formula	diffusion prefactor D0 (measured) [cm²/s]
Co96Cr4 (polycrystal, for Co, 1373 to 1623 K)	0.67
Nb (Im-3m, bcc, for Nb)	1
Nb (for Nb, 1873 to 2273 K)	28
GaAs (for Si)	0.11
Mg (for Mg, along c)	1
Ta (for Ta, 1261 to 2893 K)	0.21
Pu0.3Zr0.7 (intrinsic diffusion in alloy, for Pu)	0.4
Ti (polycrystal, β, high-energy term of two-exponential fit, for P, 1218 to 1873 K)	5
Fe (polycrystal, γ, for Be, 1373 to 1623 K)	0.1
P (for P, 295 to 316 K)	3.6e+09
V (bcc, dilute limit, for T)	0.00049
Ag (for Ag)	0.24